Laboratory data

compound & method & refractive index \\
\hline
CaSO4(H2O)2 (at 535 nm, gypsum, greatest principal value, 285 K) & experiment & 1.5325 \\